Reported measurements

compound & method & unit cell \\
\hline
LuFeZnO4 (R-3m, (1,1)-type) & experiment & a = 3.41 Å \\
CsIO3 (monoclinic) & experiment & a = 9.32 Å, b = 9.32 Å, c = 9.32 Å \\